Values from experiment

Ta3Cr3N (Fd-3m, eta (filled Ti2Ni type)) | experimental | unit cell a = 11.43 Å
Zr2TlC (211 MAX phase) | experimental | unit cell a = 3.36 Å, c = 14.78 Å
V3Si (Pm-3n, A15) | experimental | unit cell a = 4.72 Å
CuMg2 (orthorhombic) | experimental | unit cell a = 5.27 Å, b = 9.05 Å, c = 18.21 Å
TbCoB4 (298 K) | experimental | unit cell a = 5.899 Å, b = 11.43 Å, c = 3.421 Å
AlP (300 K) | experimental | unit cell a = 5.45 Å
PbFe0.5Ta0.5O3 (perovskite, cubic or pseudocubic cell) | experimental | unit cell a = 4.01 Å
CoPt (P4/mmm, L1_0 (CuAu I type), ordered, 298 K) | experimental | unit cell a = 3.803 Å, c = 3.701 Å
Na5Fe3F14 (α, monoclinic, 298 K) | experimental | unit cell a = 12.72 Å
HMnO2 (groutite) | experimental | unit cell a = 4.56 Å, b = 10.7 Å, c = 2.85 Å
PbSe (Fm-3m, cubic) | experimental | unit cell a = 6.13 Å
H3NBH3 (tetragonal (high-temperature), 295 K) | experimental | unit cell a = 5.24 Å, c = 5.028 Å
RbClO4 (F-43m, cubic, high-temperature phase, above 279 C) | experimental | unit cell a = 7.7 Å
Ti(ClO4)4 (monoclinic, 173 K) | experimental | unit cell a = 12.451 Å, b = 7.814 Å, c = 12.826 Å
Nb2GaC (P63/mmc, H phase (Cr2AlC type)) | experimental | unit cell a = 3.13 Å
KMg(H2O)2(BP2O8)(H2O) (hexagonal) | experimental | unit cell a = 9.463 Å, c = 15.815 Å
MgO (Fm-3m, powder, NaCl type, fine powder, 298 K) | experimental | unit cell a = 4.212 Å
Bi2Sr2CaCu2O8 (orthorhombic, unspecified oxygen excess delta, sample with Tc 75 K) | experimental | unit cell a = 5.408 Å, b = 5.413 Å, c = 30.81 Å
VOPO4(H2O)2 (powder, tetragonal) | experimental | unit cell a = 6.21 Å, c = 7.41 Å
Ni3S2 (R32, heazlewoodite) | experimental | unit cell a = 5.74 Å, c = 7.14 Å
CaPd2 (cF24) | experimental | unit cell a = 7.652 Å
ErCrO3 (orthorhombic, Pbnm setting) | experimental | unit cell a = 5.223 Å, b = 5.516 Å, c = 7.519 Å
Zn2CdIn2Sn3As8 (sphalerite-type) | experimental | unit cell a = 5.949 Å
Ag3Pb2Sb3S8 (diaphorite, monoclinic, alternative axis setting) | experimental | unit cell c = 5.901 Å
Hf3AlN (orthorhombic) | experimental | unit cell a = 3.318 Å, c = 8.865 Å
Ag2S (acanthite) | experimental | unit cell a = 4.229 Å, b = 6.931 Å, c = 7.862 Å
Cs3La(NH2)6(NH3) (P21/n setting) | experimental | unit cell a = 7.155 Å, b = 12.358 Å, c = 15.595 Å
Ti3AlN (cubic) | experimental | unit cell a = 4.112 Å
Yb2Si2O7 | experimental | unit cell a = 6.789 Å, c = 4.681 Å
NdPdP (P63/mmc, Ni2In type) | experimental | unit cell a = 4.219 Å, c = 7.69 Å
SiO2 (P42/mnm, stishovite) | experimental | unit cell a = 4.18 Å, c = 2.668 Å
FePuC2 (cubic) | experimental | unit cell a = 10.105 Å